Band gap
- Cu4Al3: 0 eV
- Al2O3 (sapphire): 9.0 eV